Laboratory data

compound	band gap (experimental) [eV]
InAs (film, vapor deposited, reflectivity, 300 K)	0.36
CdTe (direct, at zone centre, estimated for 0 K, 0 K)	1.6
ZnTm2S4 (Pnma, olivine type)	3.6
AlSb (F-43m, zincblende, indirect, 27 K)	1.69
AlN (hexagonal, 293 K)	5.9
CsZnHoTe3 (approximate value)	2.12
InN (nanowires)	0.65
V2O5	2.24